## Rh (pure, annealed, 293 K)
Experimental results
resistivity: 4.7 μΩ cm

## Cu (soft (annealed), 293 K)
Experimental results
resistivity: 1.8 μΩ cm

## Zr (293 K)
Experimental results
resistivity: 42 μΩ cm

## Cu0.030Au0.970 (1 wt% Cu, 350 K)
Experimental results
resistivity: 4 μΩ cm